Measured properties

- KCl (neutral interstitial atom (H center), 44 K annealing stage, second-order kinetics assumed, for Cl, 44 K): interstitial migration energy (lab-measured) 0.09 eV
- PbF2 (orthorhombic, for F): interstitial migration energy (lab-measured) 0.41 eV
- AgBr (for Ag): interstitial migration energy (lab-measured) 0.042 eV
- Fe (α, for Fe): interstitial migration energy (lab-measured) 0.3 eV
- Ge (doubly positive Ga interstitial, irradiated Ga-doped, in dark, from model assignment of annealing stage III, for Ga, 220 to 270 K): interstitial migration energy (lab-measured) 0.38 eV
- AgCl (for Ag): interstitial migration energy (lab-measured) 0.14 eV
- PbF2 (Fm-3m, fluorite, anion interstitial, well below Tc, for F): interstitial migration energy (lab-measured) 0.5 eV
- ZnO (for Zn, 1173 to 1298 K): interstitial migration energy (lab-measured) 1.78 eV